- LiFe(PO4)(OH) (tavorite, natural mineral, minor Mn): density (measured) 3.3 g/cm³
- PdPS (Pbcn, directly measured): density (measured) 5.1 g/cm³
- CaMn2Be3(SiO4)3 (trimerite): density (measured) 3.4 g/cm³
- Ce2(SO4)3 (monoclinic, 298 K): density (measured) 3.9 g/cm³